[lab-measured] CrCl3(H2O)6 ([Cr(H2O)5Cl]Cl2·H2O isomer): density = 1.76 g/cm³
[lab-measured] CoCr2O4 (Fd-3m, spinel): density = 5.2 g/cm³